Experimental results

Experiments find that BeAl2O4 (298 to 773 K) has a linear thermal expansion coefficient of 7.37 10⁻⁶/K.
Experiments find that NaHf2(PO4)3 (R-3c, NZP type, along a, 298 to 1273 K) has a linear thermal expansion coefficient of -6.5 10⁻⁶/K.
Experiments find that UO2 (particle size 0-5 um, on heating, 1073 to 1533 K) has a linear thermal expansion coefficient of 13 10⁻⁶/K.
Experiments find that Y3Al5O12 (Ia-3d, doped with about 1 at.% Nd, approximate) has a linear thermal expansion coefficient of 6.96 10⁻⁶/K.
Experiments find that Au has a linear thermal expansion coefficient of 13.2 10⁻⁶/K.
Experiments find that KBr (Fm-3m, rock-salt, 300 K) has a linear thermal expansion coefficient of 38 10⁻⁶/K.
Experiment gives CaCO3 (aragonite, along a, 273 to 373 K) a linear thermal expansion coefficient of 10 10⁻⁶/K.
Experiment gives Be2C (300 to 473 K) a linear thermal expansion coefficient of 7.7 10⁻⁶/K.
Experiment gives SiO2 (amorphous, fused quartz fibre) a linear thermal expansion coefficient of 0.54 10⁻⁶/K.
Experiment gives CdSnAs2 (along a, 300 K) a linear thermal expansion coefficient of 3.2 10⁻⁶/K.
Experiments find that Al2O3 (R-3c, α (corundum), 298 to 573 K) has a linear thermal expansion coefficient of 6.9 10⁻⁶/K.
Experiments find that SiO2 (amorphous, vitreous silica, 15 K) has a linear thermal expansion coefficient of -0.45 10⁻⁶/K.
Experiments find that Gd2O3 (monoclinic, mean) has a linear thermal expansion coefficient of 10.5 10⁻⁶/K.
Experiment gives CeO2 (Fm-3m, fluorite, 293 to 1473 K) a linear thermal expansion coefficient of 12.68 10⁻⁶/K.
Experiment gives (La0.8Sr0.2)0.95Ni0.2Fe0.8O3 (ceramic, perovskite, oxygen-deficient (3-delta), 1073 to 1273 K) a linear thermal expansion coefficient of 13.35 10⁻⁶/K.
Experiment gives Cu (293 to 373 K) a linear thermal expansion coefficient of 16.69 10⁻⁶/K.
Experiments find that C (film, diamond, thick film) has a linear thermal expansion coefficient of 0.9 10⁻⁶/K.
Experiment gives PrGaO3 (GdFeO3 type, along c) a linear thermal expansion coefficient of 7 10⁻⁶/K.
Experiment gives Np (averaged over directions, 300 K) a linear thermal expansion coefficient of 27.66 10⁻⁶/K.
Experiment gives Ba0.5Sr0.5Co0.8Fe0.2O3 (oxygen-deficient (O3-delta), may include chemical expansion, 298 to 1273 K) a linear thermal expansion coefficient of 19.2 10⁻⁶/K.
Experiment gives Pt0.798Ir0.202 (20 wt% Ir, 273 to 373 K) a linear thermal expansion coefficient of 8.3 10⁻⁶/K.
Experiments find that TiO2 (ceramic, not stated whether mean up to T, 1773 K) has a linear thermal expansion coefficient of 9.1 10⁻⁶/K.
Experiments find that Nd (150 K) has a linear thermal expansion coefficient of 6.7 10⁻⁶/K.
Experiments find that Tl (hcp, 293 to 313 K) has a linear thermal expansion coefficient of 28 10⁻⁶/K.